Experimental results

Measurements on BaTiO3 yield a piezoelectric coefficient d31 of -34 pC/N.
Measurements on PbTi0.4116Zr0.5194V0.049Cd0.01W0.01O3 (ceramic, poled) yield a piezoelectric coefficient d31 of -75 pC/N.
Measurements on CdS (P63mc, wurtzite) yield a piezoelectric coefficient d31 of -5.2 pC/N.
By experiment, one obtains for Ba0.92Ca0.08TiO3 (ceramic, poled ceramic, printed as magnitude, 298 K) a piezoelectric coefficient d31 of -58 pC/N.
By experiment, one obtains for CdS (hexagonal (6mm)) a piezoelectric coefficient d31 of -5.2 pC/N.
By experiment, one obtains for BaTiO3 (P4mm, tetragonal, [111]-poled engineered domains, 6.5 um domain size, along [111]) a piezoelectric coefficient d31 of -180 pC/N.
Measurements on BaTiO3 (ceramic, perovskite, poled ceramic, sample I, 298 K) yield a piezoelectric coefficient d31 of -79 pC/N.
By experiment, one obtains for Pb0.95Sr0.05Zr0.53Ti0.47O3 (ceramic, poled) a piezoelectric coefficient d31 of -101 pC/N.
By experiment, one obtains for BaTiO3 (ceramic, perovskite, poled ceramic) a piezoelectric coefficient d31 of -78 pC/N.
By experiment, one obtains for Ba2NaNb5O15 (296 K) a piezoelectric coefficient d31 of -7 pC/N.
Measurements on LiNbO3 (rhombohedral) yield a piezoelectric coefficient d31 of -1 pC/N.
Measurements on Pb(Zn0.33333Nb0.66667)0.92Ti0.08O3 (along [111], 298 K) yield a piezoelectric coefficient d31 of -29 pC/N.